| formula | Debye temperature [K], lab-measured |
|---|---|
| NbN0.908 (prepared by powder nitridation, calorimetric) | 307 |
| LiCl (Fm-3m, rock salt, from room-temperature elastic constants, Hill average, elastic, 295 K) | 391.5 |
| Ti0.25Nb0.75 (calorimetric) | 265 |
| Sb (polycrystal, Moessbauer, from 4.5-150 K data) | 180 |
| Th (fit at T near theta/2, calorimetric) | 140 |
| Rh (from data between one third of the Debye temperature and the Debye temperature, resistivity) | 370 |
| Ar (fcc) | 92 |
| Os (hexagonal, approximate) | 500 |
| As (rhombohedral, mean value) | 285 |
| Fe (from specific heat near T = half the Debye temperature, calorimetric) | 460 |
| KCl (fitted to room-temperature data, calorimetric, 298 K) | 227 |
| Cr0.95V0.05 (Im-3m, bcc, calorimetric, 293 K) | 480 |
| Lu (limit T to 0 K, calorimetric) | 183 |
| ZnS (low-temperature limit, approximate, calorimetric) | 315 |
| Nd (low-temperature limit) | 163 |
| Pb (fcc, calorimetric, 0 K) | 102 |
| Dy (fit at T near theta/2, calorimetric) | 155 |
| NaCl (low-temperature T^3 law, calorimetric) | 321 |
| Ni3Al (calorimetric) | 391 |
| Fe (Im-3m, bcc, approximate value) | 432 |
| Mg (fitted from about one third of Debye temperature up to it, resistivity) | 340 |
| HfN (calorimetric) | 421 |
| ZnTe (T to 0 limit, from fit to heat capacity data, calorimetric) | 220 |
| SiC (300 K) | 1150 |
| Si (Fd-3m, diamond, approximate, temperature dependent) | 570 |
| Hg (solid, calorimetric) | 97 |
| Al (chosen to fit specific heat at 100-300 K, calorimetric, 100 to 300 K) | 390 |
| Ce (elastic) | 135 |
| SrCl2 (Fm-3m, fluorite, isotropic Hill average from single-crystal elastic constants, elastic, 298 K) | 236.7 |
| Pd (chosen to fit specific heat at 100-300 K, calorimetric, 100 to 300 K) | 275 |
| Sn | 201 |
| Hg0.968Cd0.032Te (Te ions only, from mean square displacements, diffraction) | 130 |